composition & method & defect level above the valence band [eV] \\
\hline
Si (acceptor, substitutional, for Cu) & experiment & 0.46 \\
Si (acceptor-donor level, heavily deformed, dislocation density about 1e9 cm-2, for dislocation) & experiment & 0.42 \\